| Material | $E_g$ (eV) |
|---|---|
| GeSbBiTe4 | 0.2 |
| Rb3Sb2Br9 | 2.48 |